Values from experiment

Task: give the experimental result for Ge (cubic, powder diffraction standard, 298 K).
Answer: unit cell a = 5.658 Å